Measured properties

B12P2 (icosahedral) was studied experimentally, and its melting point equals 2120 °C.
As measured, Co2SiO4 (orthosilicate) is found to have a melting point of 1417 °C.
As measured, Mg (>99% pure) is found to have a melting point of 650 °C.
As measured, CaSiO3 (α, monoclinic) is found to have a melting point of 1540 °C.
As measured, ZnCl2(H2O)1.5 is found to have a melting point of 26 °C.
Ag was studied experimentally, and its melting point equals 962 °C.
H2SeO4 (anhydrous) was studied experimentally, and its melting point equals 57 °C.
As measured, KLi2(OH)3 (incongruent) is found to have a melting point of 315 °C.
As measured, TiC (fcc) is found to have a melting point of 3200 °C.
As measured, Pt0.552Rh0.448 (30 wt% Rh) is found to have a melting point of 1927 °C.
As measured, CuInTe2 (I-42d, chalcopyrite) is found to have a melting point of 778 °C.
As measured, SiO2 (β-cristobalite) is found to have a melting point of 1715 °C.
As measured, S2F2 is found to have a melting point of -133 °C.
As measured, Se (gray) is found to have a melting point of 220.8 °C.
As measured, WF6 is found to have a melting point of 0 °C.
As measured, Dy is found to have a melting point of 1411 °C.
As measured, CdSiO3 is found to have a melting point of 1252 °C.
Bi4B2O9 was studied experimentally, and its melting point equals 675 °C.
As measured, SrCdGeS4 (orthorhombic, congruent) is found to have a melting point of 958 °C.
As measured, CaF2 (Fm-3m, fluorite) is found to have a melting point of 1410 °C.
KN3 (in vacuum) was studied experimentally, and its melting point equals 350 °C.
Ta2O5 (rhombic) was studied experimentally, and its melting point equals 1872 °C.
As measured, Lu2Si2O7 (C2/m, thortveitite, Ce-doped, congruent) is found to have a melting point of 1900 °C.
As measured, Ni2Al3 (incongruent) is found to have a melting point of 1132 °C.
AlN (P63mc, wurtzite, under about 100 atm nitrogen) was studied experimentally, and its melting point equals 3000 °C.
As measured, AlSb (zinc blende) is found to have a melting point of 1065 °C.
As measured, BaS3 (incongruent (peritectic)) is found to have a melting point of 554 °C.
Mo3Si (incongruent (peritectic)) was studied experimentally, and its melting point equals 2025 °C.
As measured, CdGa2S4 (congruent) is found to have a melting point of 978 °C.
As measured, Si2Br6 (orthorhombic crystal) is found to have a melting point of 95 °C.
As measured, H3PO3 (approximate) is found to have a melting point of 73 °C.
As measured, NaNO3 is found to have a melting point of 312 °C.